Values from experiment

compound, source, band gap [eV]
"Sb2S3 (powder, approximate, made by solid-state reaction)", lab-measured, 1.55
Si (minimum gap), lab-measured, 1.17
"C (Fd-3m, diamond, indirect, 300 K)", lab-measured, 5.47
"Pr0.5Sr0.5MnO3 (film, approximate, low-temperature state below 160 K, epitaxial on LaAlO3 (100), scanning tunneling spectroscopy)", lab-measured, 0.4
"SiC (R3m, 15R, indirect, exciton energy gap, optical absorption, 4.2 K)", lab-measured, 2.99
"Pb0.99Mn0.01Te (film, liquid-helium temperature, from magneto-optical band parameters)", lab-measured, 0.22
"Si (bulk, listed as optical band gap)", lab-measured, 1.11
"SnO2 (P42/mnm, rutile, direct forbidden transition, light polarized perpendicular to c, polarized optical absorption, in the basal plane)", lab-measured, 3.59